The band gap is 2.08 eV for Ag2SrSiS4 and 2.8 eV for Cu2SrGeS4.